By experiment, one obtains for CaF2 (Fm-3m, fluorite, 2p3/2, untreated mineral surface, for Ca) a core-level binding energy of 347.74 eV. Measurements on ZnBr2 (3d, for Zn) yield a core-level binding energy of 11.1 eV.